PbZrO3 (4f7/2, for Pb) by measurement -> core-level binding energy 138.5 eV
Sn (3s, for Sn) by measurement -> core-level binding energy 884.6 eV
K2NbF7 (F 1s, for F) by measurement -> core-level binding energy 685.4 eV
In2O3 (film, In 3d5/2, surface oxide on InSb, C 1s at 284.8 eV, for In) by measurement -> core-level binding energy 444.7 eV